The forbidden gap in ScBr₃ amounts to approximately 3.5 eV. Consider BiSBr, which has a forbidden gap of 1.88 eV.